Values from experiment

InSb (along [111], 298 K) | experimental | transverse speed of sound 1.87 km/s
GdAlO3 (polycrystal, perovskite structure) | experimental | transverse speed of sound 4.01 km/s
Si (cubic, 0 K) | experimental | transverse speed of sound 5.344 km/s
Ni | experimental | transverse speed of sound 3.13 km/s
Be3Al2Si6O18 (P6/mcc, beryl, sample of density 2.698 g/cm3, Hill average from single-crystal elastic constants, 298 K) | experimental | transverse speed of sound 5.417 km/s
AlSb (F-43m, zincblende, along [100]) | experimental | transverse speed of sound 3.087 km/s
TiO2 (P42/mnm, rutile, polarised along [010], along a) | experimental | transverse speed of sound 6.762 km/s
CaCO3 (calcite, isotropic polycrystal average) | experimental | transverse speed of sound 3.24 km/s
SiO2 (amorphous, 298 K) | experimental | transverse speed of sound 3.8 km/s
Co (along c, 293 K) | experimental | transverse speed of sound 2.93 km/s
CaSO4 (Cmcm, anhydrite) | experimental | transverse speed of sound 3.4 km/s
CaCO3 (R-3c, calcite) | experimental | transverse speed of sound 3.35 km/s
Cu (Fm-3m, polycrystal, fcc) | experimental | transverse speed of sound 2.317 km/s
BeO | experimental | transverse speed of sound 7.3 km/s
Pd64Fe16P20 (amorphous, 298 K) | experimental | transverse speed of sound 1.816 km/s
KAlSi3O8 (microcline, fastest shear wave, along [011]) | experimental | transverse speed of sound 4.96 km/s
Al2O3 (polycrystal, Lucalox, 298 K) | experimental | transverse speed of sound 6.392 km/s
Cu3AsSe4 (298 K) | experimental | transverse speed of sound 2.1 km/s
Al2O3 (ceramic, 99.6% dense) | experimental | transverse speed of sound 6.39 km/s
LiIn (polarized along [1-10], along [110], 293 K) | experimental | transverse speed of sound 1.17 km/s
LiTaO3 | experimental | transverse speed of sound 3.6 km/s
Mg0.8Fe0.2SiO3 (bronzite, displacement along [001], along [010]) | experimental | transverse speed of sound 4.937 km/s
MgSiO3 (orthopyroxene, 298 K) | experimental | transverse speed of sound 4.93 km/s
Na (along [111], 210 K) | experimental | transverse speed of sound 1.55 km/s
Mo (sample density 10.09 g/cm3) | experimental | transverse speed of sound 3.348 km/s
NaBi(MoO4)2 (scheelite type, polarised along [010], along [100]) | experimental | transverse speed of sound 2.44 km/s
Ge | experimental | transverse speed of sound 3.26 km/s
CaCO3 (R-3c, calcite) | experimental | transverse speed of sound 3.18 km/s
CaO (isotropic average from elastic moduli, 900 K) | experimental | transverse speed of sound 4.686 km/s
Mg1.84Fe0.16SiO4 (olivine, slowest shear wave, along [010]) | experimental | transverse speed of sound 4.42 km/s
K2CuF4 (tetragonal, Hill average of measured single-crystal constants, 298 K) | experimental | transverse speed of sound 2.475 km/s
Bi12GeO20 (I23, motion along [100], along [110]) | experimental | transverse speed of sound 1.77 km/s